Researchers measured SiC (P63mc, 6H, n-type, with Au) and found that its Schottky barrier for electrons is 1.45 eV.
When GaN (NH3 vapor cleaned surface, with Pt) is measured, the Schottky barrier for electrons is 1.2 eV.
Researchers measured GaAs ((100) face, as-deposited Mo contact, n-type 1.2e17 cm-3, with Mo, 300 K) and found that its Schottky barrier for electrons is 0.95 eV.
When Si (n-type, doping below 1e17 cm-3, with Mo) is measured, the Schottky barrier for electrons is 0.57 eV.
Researchers measured GaN (with Ir) and found that its Schottky barrier for electrons is 1.13 eV.
When GaAs ((100) face, n-type, excess Ga at interface before Al deposition, with Al) is measured, the Schottky barrier for electrons is 0.83 eV.
When GaAs (film, 1e+16 carriers per cm³, MOCVD-grown GaAs, metal deposited in UHV, with Ta) is measured, the Schottky barrier for electrons is 0.78 eV.
Researchers measured Si ((100) face, n-type, epitaxial NiSi2, flat-band value, with NiSi2) and found that its Schottky barrier for electrons is 0.48 eV.
When SiC (P63mc, (000-1) face, 4H, n-type, C face, with Ni, 300 K) is measured, the Schottky barrier for electrons is 1.9 eV.
When CdTe (n-type, with Pt) is measured, the Schottky barrier for electrons is 0.76 eV.
When GaN (film, 5e+17 carriers per cm³, sputtered Cu, with Cu) is measured, the Schottky barrier for electrons is 1.41 eV.
Researchers measured ZnO ((0001) face, Zn-terminated, n-type, with Ir) and found that its Schottky barrier for electrons is 0.69 eV.
Researchers measured CdSe (vacuum-cleaved surface, with Pt, 298 K) and found that its Schottky barrier for electrons is 0.37 eV.
When Si (n-type, chemically prepared surface, with W, 300 K) is measured, the Schottky barrier for electrons is 0.67 eV.
Researchers measured SiC (6H, n-type, after KOH etch removing about 0.5 um, near-surface damaged region, not final value, with Au) and found that its Schottky barrier for electrons is 1.3 eV.
Researchers measured SiC (P63mc, (0001) face, 4H, deposited graphene contact, average of local values, with C) and found that its Schottky barrier for electrons is 0.85 eV.
When Si (n-type by convention, with ZrSi2) is measured, the Schottky barrier for electrons is 0.55 eV.
Researchers measured Ga2O3 (β, with PdCoO2) and found that its Schottky barrier for electrons is 1.8 eV.
When GaP (n-type, chemically etched surface, with Al, 300 K) is measured, the Schottky barrier for electrons is 1.14 eV.
When InP ((100) face, n-type, chemically etched surface, with Au, 300 K) is measured, the Schottky barrier for electrons is 0.5 eV.
When GaAs (n-type, with CoAl) is measured, the Schottky barrier for electrons is 0.76 eV.
When Si ((001) face, n-type, not corrected for image-force lowering, with IrSi) is measured, the Schottky barrier for electrons is 0.88 eV.
Researchers measured Si (n-type Si, clean contact before reaction with Al, with PtSi) and found that its Schottky barrier for electrons is 0.85 eV.
Researchers measured SiC (film, 4H, n-type epilayer grown at C/Si = 1, ideality factor 1.004, with Ni, 298 K) and found that its Schottky barrier for electrons is 1.631 eV.